| Material | Bandgap (eV) |
|---|---|
| Y2Ta2O5N2 | 2.2 |
| YB4 | 0 |